Measured properties

## Nb3Sn0.73Ge0.27 (Pm-3n, Cr3Si type)
Experimental results
superconducting temperature: 8.2 K

## Ba0.6K0.4BiO3 (perovskite)
Experimental results
superconducting temperature: 29 K